## MgAl2O4
Experimental results
unit cell: a = 8.083 Å

## Te(OH)6(TlH2PO4)2
Experimental results
unit cell: a = 6.285 Å, b = 14.74 Å, c = 7.844 Å

## ZnO (P63mc, wurtzite, 300 K)
Experimental results
unit cell: a = 3.247 Å, c = 5.207 Å

## Sr3GaSb3 (monoclinic)
Experimental results
unit cell: a = 11.762 Å, b = 14.509 Å, c = 11.749 Å